Measured properties

Researchers measured BaSnO3 (Pm-3m, cubic perovskite) and found that its electronic permittivity is 3.3.

When Si3N4 (amorphous, film, optical range) is measured, the electronic permittivity is 4.